The band gap is 4.54 eV for RbNdTa₂O₇, 2.6 eV for NdSF, 0 eV for NdGa₂ and 3.5 eV for neodymium tin oxide.